[lab-measured] Cd (tempered, 298 K): resistivity = 7.26 μΩ cm
[lab-measured] Bi (at standard temperature, along a): resistivity = 109 μΩ cm
[lab-measured] Al (293 K): resistivity = 2.78 μΩ cm
[lab-measured] FeB (293 K): resistivity = 80 μΩ cm